formula & method & saturation moment per atom [μB] \\
\hline
GdZn (Pm-3m, CsCl type) & experiment & 3.35 \\
Fe (approximate value) & experiment & 2.2 \\
MgFe2O4 (Fd-3m, polycrystal, spinel) & experiment & 0.157 \\
ErFe4B (P6/mmm, CeCo4B type, 4.2 K) & experiment & 0.347 \\
Ag5Fe3F14 (powder, extrapolated to 0 K) & experiment & 0.226 \\
EuS (Fm-3m, NaCl type) & experiment & 3.48 \\
TbN (Fm-3m, NaCl type, 0 K) & experiment & 3.15 \\
NiCr2O4 (spinel) & experiment & 0.043 \\
Co (crystalline) & experiment & 1.7 \\
CrTe (0 K) & experiment & 1.2 \\
Fe58Si42 (disordered alloy, per Fe atom, 5 K) & experiment & 0.46 \\
ErCo9Si2 & experiment & 0.167 \\
FeGe (P213, B20, bulk, field-saturated helimagnet) & experiment & 0.5 \\
La12Fe57.5As41 (per Fe, spontaneous, ground state, field parallel to ac plane) & experiment & 0.0884 \\
La0.95Ba0.05MnO3 (spontaneous, extrapolated to zero field; not saturated at 30 kOe, 4.2 K) & experiment & 0.12 \\
Co2FeAl (Heusler) & experiment & 1.24 \\
Pd0.86Ni0.14 (approximate value) & experiment & 0.17 \\
Fe (spin part only, orbital moment excluded) & experiment & 2.12 \\
DyFe1.2Mn0.8 (Fd-3m, powder, C15 (MgCu2 type), 4.2 K) & experiment & 2.17 \\
DyAl2 (4.2 K) & experiment & 3.21 \\
La0.9Nd0.1Fe12B6 (in 5 T field, after metamagnetic transition, 2 K) & experiment & 1.014 \\
Mn3O4 & experiment & 0.229 \\
Fe1.67Ge (P63/mmc, Ni2In type (B8_2), extrapolated to 0 K) & experiment & 0.994 \\
DyFeSi (P4/nmm, PbFCl type) & experiment & 1.73 \\
(Rh0.1Pd0.9)0.99Fe0.01 (Fm-3m, fcc, printed per Fe atom) & experiment & 0.095 \\
NdZn2 (Imma, KHg2 type) & experiment & 0.607 \\
Pr2Fe14BH5 (powder, extrapolated to 1/H = 0, 77 K) & experiment & 1.66 \\
Co2CrAl (Fm-3m, polycrystal, L2_1, annealed 1200 K, 24 h) & experiment & 0.375 \\
BaIrO3 (9R, weak ferromagnetism, approximate, below Tc) & experiment & 0.006 \\
Co (derived from measured saturation magnetisation, 0 K) & experiment & 1.716 \\
Gd3Y3Fe23 (Fm-3m, powder, Th6Mn23 type, 4.2 K) & experiment & 0.876 \\
Fe4N (Pm-3m, E2_1 cubic) & experiment & 1.78 \\